SiO2 (amorphous, fused silica, 99.99% pure, 296 K) was studied experimentally, and its heat capacity equals 44.4 J/(mol K).

Gd2O3 (monoclinic, 298 K) was studied experimentally, and its heat capacity equals 106.6 J/(mol K).

Fe (bcc, 298 K) was studied experimentally, and its heat capacity equals 25.2 J/(mol K).

As measured, SiC (cubic, 298 K) is found to have a heat capacity of 26.86 J/(mol K).